Experimental results

DySb (in low-temperature tetragonal phase) by measurement -> magnetic order antiferromagnetic